Laboratory data

compound, source, refractive index
"NaCl (film, evaporated film, representative value)", measured, 1.54
"Ce(NO3)3(H2O)6 (at 589 nm, greatest principal value)", measured, 1.603
"Na2Zr(PO4)(CO3)(OH)(H2O)2 (C2/m, at 589 nm, voggite, least principal value)", measured, 1.569
"Pb3O4 (at 589 nm, minium, single value)", measured, 2.42
"K2La(NO3)5(H2O)2 (at 400.5 nm, greatest principal value)", measured, 1.5936
"KGeOPO4 (at 589 nm, least principal value)", measured, 1.6585
"CaSO4(H2O)2 (C2/c, at 589 nm, gypsum, fine-grained natural sample, middle principal value)", measured, 1.526
"Cu (at 600 nm, bulk sample, 298 K)", measured, 0.14
"Nd0.05Y0.95Al3(BO3)4 (at 355 nm, in the basal plane)", measured, 1.821
"InP (F-43m, zincblende, 298 K)", measured, 3.33
"S (at 589 nm, orthorhombic (rhombic), greatest principal value)", measured, 2.2405
AgBr (mid-IR optics), measured, 2.2